Measured properties

NaAlSi3O8 (at 589 nm, low albite (triclinic, ordered), greatest principal value) | experimental | refractive index 1.538
Al2O3 (sapphire, Ti-doped, in the basal plane) | experimental | refractive index 1.76
GaSb (298 K) | experimental | refractive index 3.8
V2O5(H2O)3 (at 589 nm, navajoite, middle principal value) | experimental | refractive index 2.02